Measured properties

- EuBa2Cu3O7 (average of several reports): superconducting temperature (lab-measured) 91.1 K
- Bi2Sr2Ca2Cu3O10 (oxygen content 10+delta): superconducting temperature (lab-measured) 113 K
- Tc0.97Co0.03 (hcp): superconducting temperature (lab-measured) 6.65 K
- Tl2Ba2Ca2Cu3O10 (Tl-2223, onset, near-stoichiometric crystal from Tl-O and Cu-O rich flux): superconducting temperature (lab-measured) 113 K
- Nb0.75Ti0.25: superconducting temperature (lab-measured) 9.9 K
- LaRuSn3 (Pm-3n, Pr3Rh4Sn13 type): superconducting temperature (lab-measured) 1.5 K
- Hg (solid): superconducting temperature (lab-measured) 4.154 K
- RuSr2Gd1.5Ce0.5Cu2O10 (I4/mmm, polycrystal, Ru-1222, onset, oxygen-deficient O10-δ, nominal Ce content, 75% 1222 phase): superconducting temperature (lab-measured) 58 K